Values from experiment

Measurements on Na2H2P4O12 yield a unit cell of a = 18.74 Å, b = 14.79 Å, c = 7.03 Å.

Measurements on LiF (Fm-3m, NaCl type, derived from density with Avogadro number 6.2e23) yield a unit cell of a = 4 Å.

By experiment, one obtains for Tl3PbBr5 (low-temperature form) a unit cell of a = 15.399 Å, b = 9.063 Å, c = 8.532 Å.

Measurements on LaGaO3 (orthorhombic perovskite, Pbnm setting) yield a unit cell of a = 5.524 Å, b = 5.492 Å, c = 7.774 Å.

Measurements on Si3N4 (α) yield a unit cell of a = 7.74 Å.

Measurements on BiOCl (powder, tetragonal) yield a unit cell of a = 3.892 Å, c = 7.376 Å.

By experiment, one obtains for Ti0.75Al0.125Ga0.125 (α (hcp), annealed at 1270 C for 3 h; disordered hcp subcell) a unit cell of a = 2.883 Å.

By experiment, one obtains for Cu2Pb2(SeO4)(SeO3)(OH)4 (schmiederite, monoclinic) a unit cell of a = 9.922 Å.

By experiment, one obtains for K3Ga3(Ge4.95Si2.05)Se20 (monoclinic) a unit cell of a = 7.01 Å, b = 38.928 Å, c = 6.959 Å.

Measurements on Cu(NO3)2(H2O)6 yield a unit cell of a = 5.911 Å, b = 7.768 Å, c = 5.432 Å.

By experiment, one obtains for KAl7(NO3)4Cl2(OH)16(H2O)8 (sveite) a unit cell of a = 10.89 Å, b = 13.04 Å, c = 30.71 Å.

Measurements on Ho0.8Hf0.2Al3 (Pm-3m, AuCu3 type) yield a unit cell of a = 4.201 Å.

Measurements on DyRh4B4 (I4/mmm, body-centred tetragonal, high-pressure synthesised) yield a unit cell of a = 7.453 Å, c = 14.95 Å.

By experiment, one obtains for Rb2LiGaF6 (R-3m, 12L elpasolite, Cs2NaCrF6 type) a unit cell of a = 5.86 Å, c = 28.59 Å.

Measurements on ThRh2Ge2 (I4/mmm, ThCu2Si2 type) yield a unit cell of a = 4.23 Å, c = 10.055 Å.

By experiment, one obtains for VCo3 (P-6m2) a unit cell of a = 5.042 Å, c = 12.29 Å.